Reported measurements

Task: give the experimental result for (Mg5Al)(Si3Al)O10(OH)8 (clinochlore, 298.15 K).
Answer: heat capacity 531 J/(mol K)

Task: give the experimental result for Mg0.78Fe0.22SiO3 (bronzite, 273 K).
Answer: heat capacity 80.5 J/(mol K)